Reported measurements

## Na2SO4 (at 589 nm, 293 K)
Measured results
refractive index: 1.5

## Mg0.95Fe0.05SiO3 (at 589 nm, orthopyroxene, greatest principal value)
Measured results
refractive index: 1.7

## CaMgSi2O6 (C2/c, at 589 nm, diopside, natural crystal, yellow light, middle principal value)
Measured results
refractive index: 1.7

## FeOOH (at 589 nm, goethite (α), middle principal value)
Measured results
refractive index: 2.4

## Mg9(SiO4)4F2 (P21/c, at 589 nm, clinohumite, least principal value)
Measured results
refractive index: 1.6

## Tl2BrI (at 589 nm)
Measured results
refractive index: 2.6

## PbCl2 (at 589 nm, greatest principal value)
Measured results
refractive index: 2.3

## MgAl2(SO4)4(H2O)22 (at 589 nm, pickeringite, single listed index)
Measured results
refractive index: 1.5